Reported measurements

When GaSb (F-43m, zincblende, 298 K) is measured, the formation enthalpy is -44 kJ/mol.

When ZrC (fcc metal sublattice, 298 K) is measured, the formation enthalpy is -197 kJ/mol.

When SnCl2 (marked uncertain, 298 K) is measured, the formation enthalpy is -325.1 kJ/mol.

Researchers measured Mg(ClO4)2 (298 K) and found that its formation enthalpy is -568.62 kJ/mol.

Researchers measured Mg2SiO4 (Pnma, forsterite, 298.15 K) and found that its formation enthalpy is -2177 kJ/mol.

Researchers measured B2O3 (298 K) and found that its formation enthalpy is -1274 kJ/mol.

When Pd(OH)2 (298 K) is measured, the formation enthalpy is -368.2 kJ/mol.

Researchers measured GdCl3 and found that its formation enthalpy is -1028 kJ/mol.